Measured properties

BaFe1.886Rh0.114As2 (122-type) by measurement -> superconducting temperature 24 K
Ti0.605Zr0.395 (α^m (martensitic hcp), martensitic structure) by measurement -> superconducting temperature 1.15 K
Zn (hexagonal) by measurement -> superconducting temperature 0.85 K
Rb3C60 (fcc) by measurement -> superconducting temperature 29.5 K
V3Ga (Pm-3n, A15, 1250 C, slow cooled, order parameter 0.98) by measurement -> superconducting temperature 15.1 K
LaO0.5F0.5BiS2 by measurement -> superconducting temperature 10.6 K
Ba2ErCu3O7 (one rounded value for the whole rare-earth series) by measurement -> superconducting temperature 90 K
PdH (maximum, as H/Pd approaches 1.0) by measurement -> superconducting temperature 8 K
Mo6S4.8Te3.2 (Chevrel (PbMo6S8 type)) by measurement -> superconducting temperature 2.5 K
La (β, face-centered cubic) by measurement -> superconducting temperature 6 K
Hg0.8Tl0.2Ba2Ca3Cu4O10.609 (ceramic, zero resistance, as sintered) by measurement -> superconducting temperature 104 K
YRuB2 (LuRuB2 type, oP16) by measurement -> superconducting temperature 7.8 K
ErMo6S8 (hR15 (Mo6PbS8 type)) by measurement -> superconducting temperature 2.2 K
Nb3Ge (film, A15, cosputtered on alumina and annealed, highest value) by measurement -> superconducting temperature 17 K
LaIr3 by measurement -> superconducting temperature 2.46 K
Nb2.5SnTa0.5 by measurement -> superconducting temperature 17.6 K